When MnWO4 (hübnerite) is measured, the density is 7.1 g/cm³.
When Mg6Fe2CO3(OH)16(H2O)4 (sjögrenite) is measured, the density is 2.11 g/cm³.
When Th2CrN3 (Immm, U2CrN3 type) is measured, the density is 10.623 g/cm³.
Researchers measured NaBO2(H2O)4 (298 K) and found that its density is 1.74 g/cm³.
When Cr3C2 (approximate, from specific gravity) is measured, the density is 6.7 g/cm³.
When C (Fd-3m, diamond, given as relative density) is measured, the density is 3.52 g/cm³.
Researchers measured Th2N2(NH) (powder, monoclinic, directly measured, not X-ray) and found that its density is 9.88 g/cm³.
When CaTiO3 (powder, perovskite, calculated from X-ray cell, synthetic) is measured, the density is 4.04 g/cm³.
Researchers measured NiAsS (gersdorffite) and found that its density is 6.11 g/cm³.
When Mg (hexagonal, 293 K) is measured, the density is 1.75 g/cm³.
Researchers measured TiO2 (srilankite) and found that its density is 4.39 g/cm³.
Researchers measured (NH4)2SO4 (mascagnite, 323 K) and found that its density is 1.769 g/cm³.
When La2(CO3)3(H2O)8 (Pccn, orthorhombic) is measured, the density is 2.72 g/cm³.
When PuF4 (monoclinic) is measured, the density is 7.04 g/cm³.
Researchers measured TcSi1.750 and found that its density is 6.605 g/cm³.
When ZnSe (F-43m, zincblende, Cr2+-doped laser crystal) is measured, the density is 5.26 g/cm³.